Laboratory data

When PdF2 (tetragonal) is measured, the density is 5.8 g/cm³.

Researchers measured Cu2(OH)3Cl (Pnma, atacamite, calculated from X-ray cell) and found that its density is 3.8 g/cm³.

Researchers measured Zr3Zn2 and found that its density is 6.6 g/cm³.

Researchers measured LiAlH4 and found that its density is 0.9 g/cm³.

Researchers measured GeSbInTe4 (trigonal, X-ray density from lattice parameters) and found that its density is 6.5 g/cm³.

Researchers measured Ca3N2 (β, pseudohexagonal, theoretical density) and found that its density is 2.7 g/cm³.

Researchers measured Ba2NaNb5O15 (tetragonal, 293 K) and found that its density is 5.3 g/cm³.

When Mg3Al2Si3O12 (Ia-3d, pyrope garnet, from unit cell) is measured, the density is 3.6 g/cm³.

Researchers measured TiO2 (tetragonal, theoretical (fully dense)) and found that its density is 4.2 g/cm³.

Researchers measured Al3(OH)3(PO4)2(H2O)5 (wavellite) and found that its density is 2.4 g/cm³.

Researchers measured Co(NH3)6Cl3 (298 K) and found that its density is 1.7 g/cm³.

Researchers measured Hg3S2Cl2 (I213, corderoite, from X-ray cell) and found that its density is 6.8 g/cm³.

Researchers measured AmH2 (cubic, 298 K) and found that its density is 11 g/cm³.

Researchers measured (NH4)2SO4 (specific gravity relative to water) and found that its density is 1.8 g/cm³.

Researchers measured Ba2(BN2)Cl (cubic, calculated from X-ray cell, 173 K) and found that its density is 4.4 g/cm³.

Researchers measured SiO2 (β-cristobalite, high-temperature form) and found that its density is 2.2 g/cm³.

Researchers measured La2Se3 (cubic) and found that its density is 6.2 g/cm³.

When Al2O3 (polycrystal, continuous FP fibre) is measured, the density is 4 g/cm³.

Researchers measured BaB6 (cubic, 289 K) and found that its density is 4.4 g/cm³.

When W18O49 (monoclinic, X-ray density) is measured, the density is 7.8 g/cm³.

Researchers measured Cd3As2 (tetragonal) and found that its density is 6.2 g/cm³.

When Co(NO3)2(H2O)6 (given as specific gravity) is measured, the density is 1.9 g/cm³.

Researchers measured Pt0.6785Rh0.3215 (composition converted from weight percent) and found that its density is 19 g/cm³.

Researchers measured KAl3Si3O10(OH)2 (muscovite mica) and found that its density is 2.8 g/cm³.